composition & method & unit cell \\
\hline
Sm0.72Y0.28S (gold phase, 298 K) & experiment & a = 5.706 Å \\